Measured properties

composition, source, reflectance [%]
"Cu (at 1500 nm, commercially pure, normal incidence)", measured, 93.8
"CuFe2S3 (at 370 nm, cubanite, unpolarised, mean of measurements on natural mineral)", measured, 16.7
"Co2CuS4 (at 589 nm, carrollite)", measured, 42.7
"Cu3As (at 650 nm, domeykite, approximate values)", measured, 47
"CuAsS (lautite, in air, visible light, rounded)", measured, 32
Ag (at 190.7 nm), measured, 22.5
"GaSb (at 619.9 nm, derived from measured dielectric function)", measured, 48.7
"Al (film, at 8000 nm, evaporated)", measured, 98
"CuAsS (Pna21, at 640 nm, lautite, R1, lower polarised reflectance)", measured, 30.8
"FeSb2S4 (at 640 nm, berthierite, R1, polished section)", measured, 32
"Al (film, at 220 nm, freshly evaporated)", measured, 91.5
"Bi2S3 (at 540 nm, bismuthinite, minimum)", measured, 38